When CaSO4(H2O)2 (298 K) is measured, the formation enthalpy is -2022.6 kJ/mol.
When GaI3 (298 K) is measured, the formation enthalpy is -239.32 kJ/mol.